Reported measurements

compound, source, unit cell
Ba(Dy0.67W0.33)O3 ((NH4)3FeF6 type), experimental, a = 8.39 Å
Ce3Rh4Sn13 (La3Rh4Sn13 type), experimental, a = 9.71 Å
"Mn3Al2Ge3O12 (Ia-3d, garnet)", experimental, a = 11.9 Å
Ir0.53Ru0.47 (cF4), experimental, a = 3.82 Å
"Ag46.9In38.7Pr14.4 (1/1 approximant, Tsai-type)", experimental, a = 15.39 Å
"SiO2 (P42/mnm, stishovite, 296 K)", experimental, c = 2.67 Å
Na4Ti2Si8O22(H2O)5 (penkvilksite-2O), experimental, "a = 16.37 Å, b = 8.75 Å, c = 7.4 Å"
"NaSbO3 (R-3, brizziite)", experimental, "a = 5.3 Å, c = 15.93 Å"
W18O49 (monoclinic), experimental, "a = 18.33 Å, b = 3.79 Å, c = 14.04 Å"
"Mg41Ce5 (Mg41Ce5 type, tI92)", experimental, "a = 14.78 Å, c = 10.43 Å"
"CdI2 (P-3m1, CdI2 type)", experimental, c = 6.83 Å
"La0.95Sr0.05MnO3 (powder, orthorhombic perovskite, Pbnm setting, 298 K)", experimental, "a = 5.54 Å, b = 5.55 Å, c = 7.75 Å"
"NaNbO3 (perovskite, cubic perovskite cell)", experimental, a = 3.9 Å
"Hf2Rh (Fd-3m, Ti2Ni type, nominal 30 at% Rh, 500 ppm oxygen, quenched from 1200 C)", experimental, a = 12.33 Å
BiSeI (SbSI type), experimental, "a = 8.7 Å, b = 4.22 Å, c = 10.57 Å"
AlCuMg (hP24), experimental, a = 5.09 Å
AlN (cph), experimental, "a = 3.11 Å, c = 4.96 Å"
"PrPd2P2 (I4/mmm, powder, ThCr2Si2 type)", experimental, "a = 4.13 Å, c = 9.88 Å"
"YBa2Cu3O7 (film, c-axis oriented sputtered film on MgO, oxygen content not measured)", experimental, c = 11.67 Å
"Li0.95Mn2.04O4 (Fd-3m, spinel)", experimental, a = 8.24 Å
"Ag3Tl21.5PbAs41.5Sb63S170 (vallouiseite, triclinic)", experimental, "a = 8.65 Å, b = 28.07 Å, c = 30.33 Å"
Co3W (hP8), experimental, a = 5.13 Å
BaCd (bcc), experimental, a = 4.21 Å
EuB6, experimental, a = 4.19 Å
"LuRu3B2 (P6/mmm, hexagonal CeCo3B2 type)", experimental, c = 3 Å
Zn0.73Ge0.27Fe0.54Mn1.46O4 (spinel), experimental, a = 8.37 Å
"(SnSe)3.45VSe2 (film, VSe2 sublattice of misfit layer compound)", experimental, a = 3.46 Å
"Ba6FeNb9O30 (P4bm, tetragonal tungsten bronze)", experimental, "a = 12.6 Å, c = 3.99 Å"
"La2SrFe2CoO9 (ceramic, orthorhombic perovskite, 298 K)", experimental, "a = 5.49 Å, b = 7.72 Å, c = 5.44 Å"
"Ni50Mn34Fe3In13 (Fm-3m, L21 Heusler austenite, 298 K)", experimental, a = 5.97 Å
Cu2GeS3, experimental, a = 5.3 Å
"LiI (Fm-3m, NaCl structure, 298 K)", experimental, a = 6.02 Å